Experimental results

According to lab measurements, Ge28Sb12Se60 (amorphous) has a heat capacity of 2260 J/(mol K).

According to lab measurements, Ag (Fm-3m) has a heat capacity of 25.53 J/(mol K).

According to lab measurements, Pd (293 K) has a heat capacity of 25.8 J/(mol K).

According to lab measurements, Ni (mean over 0-100 C, 273 to 373 K) has a heat capacity of 26.5 J/(mol K).

According to lab measurements, Ca (Fm-3m, fcc, 298 K) has a heat capacity of 26.28 J/(mol K).

In the laboratory, Eu (298 K) shows a heat capacity of 27.4 J/(mol K).

According to lab measurements, Li2TiO3 (298 K) has a heat capacity of 109.65 J/(mol K).

According to lab measurements, NaI (Fm-3m) has a heat capacity of 52.5 J/(mol K).

According to lab measurements, Ta (298.15 K) has a heat capacity of 25.75 J/(mol K).

According to lab measurements, MgO (300 K) has a heat capacity of 36.2 J/(mol K).

In the laboratory, P (white, 273 K) shows a heat capacity of 23.4 J/(mol K).

In the laboratory, Sm2O3 (Ia-3, cubic, Mn2O3 type) shows a heat capacity of 116 J/(mol K).

According to lab measurements, S (monoclinic β) has a heat capacity of 23 J/(mol K).

In the laboratory, Na3As (298.15 K) shows a heat capacity of 97.769 J/(mol K).

According to lab measurements, NaNO2 (298 K) has a heat capacity of 69 J/(mol K).

According to lab measurements, Sn (273 K) has a heat capacity of 26.63 J/(mol K).